Ag2S (α, orthorhombic, 298 K) was studied experimentally, and its formation enthalpy equals -32 kJ/mol.
RhO (298 K) was studied experimentally, and its formation enthalpy equals -90.3 kJ/mol.
As measured, ThO2 is found to have a formation enthalpy of -1200 kJ/mol.
As measured, As2Te3 (C2/m) is found to have a formation enthalpy of -38 kJ/mol.
As measured, C (diamond, 298.15 K) is found to have a formation enthalpy of 1.897 kJ/mol.
As measured, BaF2 (298 K) is found to have a formation enthalpy of -1209 kJ/mol.
As measured, FeTe0.9 is found to have a formation enthalpy of -23 kJ/mol.
K2O (298 K) was studied experimentally, and its formation enthalpy equals -361.5 kJ/mol.